Measured properties

composition	density (measured) [g/cm³]
Zn3Pb3TeP2O14 (trigonal)	6.469
Yb2Fe17 (P63/mmc, Th2Ni17 type, X-ray density)	8.507
CaFe(AsO2)(AsSbO5) (stenhuggarite, tetragonal)	4.63
Ti5Si3 (P63/mcm, hexagonal)	4.36
Rb2CdSn2S6 (monoclinic, calculated from X-ray cell)	3.631
Na3AsO4(H2O)12	1.78
Cr3B4 (orthorhombic)	5.76
K2NH(SO3)2 (C2/c, monoclinic)	2.49